Experimental results

compound & method & Schottky barrier for electrons [eV] \\
\hline
GaP (n-type, highest reported value, with Al, 300 K) & experiment & 1.06 \\
Si ((100) face, n-type, with Au) & experiment & 0.8 \\
Si ((111) face, (7x7) interface, laterally homogeneous, with Ag) & experiment & 0.7 \\
CdTe (low-resistivity n-type, with In) & experiment & 0.5 \\